Values from experiment

TiCu4 (Au4Zr type) | experimental | unit cell b = 4.34 Å
La1.85Sr0.15CuO4 (powder) | experimental | unit cell a = 3.79 Å, c = 13.21 Å
Ce3Fe25.0Cr4.0H5.4 (powder) | experimental | unit cell a = 10.64 Å, b = 8.56 Å, c = 9.73 Å
Zr (Im-3m, beta, A2, bcc, high-temperature phase, stable above 862 C) | experimental | unit cell a = 3.62 Å
Mo2C (face-centred cubic) | experimental | unit cell a = 4.14 Å
CsAlGeO4 (powder, ABW type, Pc21n setting) | experimental | unit cell a = 9.47 Å, b = 5.5 Å, c = 9.26 Å
NaCeSe2 (R-3m, NaFeO2 type) | experimental | unit cell a = 4.3 Å, c = 20.76 Å
Ce2C3 (I-43d, Pu2C3 type) | experimental | unit cell a = 8.44 Å
BaCdFeF7 (BaMnGaF7 type) | experimental | unit cell a = 13.85 Å, b = 5.39 Å, c = 15.02 Å
Ag2MnGeTe4 (polycrystal, orthorhombic, ordered rock-salt form) | experimental | unit cell a = 12.52 Å, b = 4.18 Å, c = 5.99 Å
Rb2Be2Si2O7 (P2nn setting) | experimental | unit cell a = 8.92 Å, b = 8.32 Å, c = 5.15 Å
Fe (Fm-3m, γ, fcc, phase stable at 906-1401 C) | experimental | unit cell a = 3.63 Å
Sm(OH)2Cl (1s monoclinic) | experimental | unit cell b = 3.81 Å
Th (Im-3m, β, bcc) | experimental | unit cell a = 4.11 Å
CdMn2O4 (tetragonally distorted spinel, face-centred pseudo-cubic cell, 298 K) | experimental | unit cell a = 8.22 Å, c = 9.87 Å
Ca2LaGeS4Cl3 (hexagonal) | experimental | unit cell a = 9.73 Å, c = 6.34 Å
GdB2 (P6/mmm, AlB2 type) | experimental | unit cell c = 3.93 Å
AlN (P63mc, film, wurtzite, in-plane compressively strained MBE film on 6H-SiC) | experimental | unit cell c = 4.99 Å
AlPO4 (berlinite, 298 K) | experimental | unit cell c = 10.97 Å
SnS (GeSe type, 298 K) | experimental | unit cell a = 4.34 Å, b = 3.99 Å, c = 11.2 Å
Rb (Im-3m, bcc, not marked as room temperature, probably low temperature) | experimental | unit cell a = 5.58 Å
LaCd (Pm-3m, B2 (CsCl type)) | experimental | unit cell a = 3.9 Å
BaAl2Ge2O8 (celsian type) | experimental | unit cell a = 8.8 Å, b = 13.37 Å, c = 14.73 Å
(NH4)3K3(HP2O7)2(H2O)2 | experimental | unit cell a = 19.41 Å, b = 6.16 Å, c = 16.9 Å
Nb3SnH (Pm-3n, Cr3Si type) | experimental | unit cell a = 5.34 Å
PrCo12B6 (R-3m, SrNi12B6 type, 298 K) | experimental | unit cell c = 7.47 Å
Na3P3O9(H2O)1.5 | experimental | unit cell a = 11.05 Å, b = 20.7 Å, c = 8.01 Å
Mn (I4/mmm, γ, A6, body-centred tetragonal cell) | experimental | unit cell a = 2.67 Å, c = 3.54 Å
CoMnSb (cubic fluorite-like) | experimental | unit cell a = 5.9 Å
ZrSi (orthorhombic) | experimental | unit cell a = 6.98 Å
YbFeB4 (YCrB4 type, 298 K) | experimental | unit cell a = 5.84 Å
Fe35Ni25Co15Cr20Al5 (polycrystal, fcc, as cast) | experimental | unit cell a = 3.57 Å